Measured properties

- CdI2 (in the basal plane): static permittivity (measured) 12.9
- SiO2 (film, reactively sputtered film 0.1 um thick, at 1 kHz): static permittivity (measured) 3.4
- Mg2SiO4 (orthorhombic, along a): static permittivity (measured) 6.9
- BaTiO3 (ceramic, at 3 GHz, strongly lossy, 298 K): static permittivity (measured) 600
- BaTiO3 (tetragonal perovskite, 293 K): static permittivity (measured) 1000
- BaMnF4 (at 100 MHz, along a, 298 K): static permittivity (measured) 11
- SiO2 (quartz, at 0.5 THz, along c): static permittivity (measured) 4.64
- Ba3ZnNb2O9 (ceramic, microwave frequency, sintered at 1350 C for 4 h): static permittivity (measured) 40
- C (Fd-3m, diamond, type IIa, at 1 kHz, 300 K): static permittivity (measured) 5.66
- InSb (cubic): static permittivity (measured) 17.7
- SiO2 (amorphous, film): static permittivity (measured) 3.6
- CaYAlO4 (tetragonal, K2NiF4 type, one of two listed values): static permittivity (measured) 21.44
- SiO2 (amorphous, quartz fibre, at 1 MHz): static permittivity (measured) 3.5
- Ba(Zn0.2Co0.133Nb0.667)O3 (ceramic, microwave frequency): static permittivity (measured) 36
- Sr2Bi4Ti5O18 (ceramic, bismuth layer-structured, m = 5, orthorhombic, free permittivity, poled, nonoriented, ordinarily fired): static permittivity (measured) 315
- LiGaO2 (orthorhombic, point group mm2, clamped (constant strain), along c): static permittivity (measured) 8.3
- La3Ga5.5Nb0.5O14 (langasite type, along c): static permittivity (measured) 79.34
- PbMoO4 (I41/a, along a): static permittivity (measured) 34
- Si (microwave substrate, resistivity 10^3 ohm cm): static permittivity (measured) 11.7
- S (0.1-1 kHz, along a, 298 K): static permittivity (measured) 3.75
- CaMg(CO3)2 (dolomite, radio frequencies, in the basal plane): static permittivity (measured) 7.53
- Ba4SrTa4O15 (ceramic, at microwave frequencies): static permittivity (measured) 32.9
- Yb2O3: static permittivity (measured) 12
- ZnAl2O4 (Fd-3m, ceramic, spinel, at microwave frequencies, sintered at 1450 C for 4 h): static permittivity (measured) 8.5